## Fe79B16Si5 (amorphous)
Experimental results
density: 7.28 g/cm³

## Ag2Se (P212121, α, orthorhombic)
Experimental results
density: 8.25 g/cm³

## AlTlGeS4 (orthorhombic, calculated from X-ray cell)
Experimental results
density: 4.24 g/cm³

## Gd1.32Pb1.68Ge1.67Se7 (hexagonal, calculated from X-ray cell)
Experimental results
density: 6.53 g/cm³

## Zr (given as specific gravity)
Experimental results
density: 6.506 g/cm³

## Na4SnS4 (tetragonal, experimental density)
Experimental results
density: 2.64 g/cm³

## Cu5FeS4 (bornite)
Experimental results
density: 5.079 g/cm³

## CsBr (300 K)
Experimental results
density: 4.4322 g/cm³

## K2Cr2O7 (specific gravity)
Experimental results
density: 2.69 g/cm³

## MnCO3 (R-3c, rhodochrosite, specific gravity, pure MnCO3)
Experimental results
density: 3.7 g/cm³

## Rb4Cu8Ge3S12 (cubic, calculated from X-ray cell)
Experimental results
density: 3.594 g/cm³

## CaAl2(Si2O7)(OH)2(H2O) (C2221, lawsonite)
Experimental results
density: 3.09 g/cm³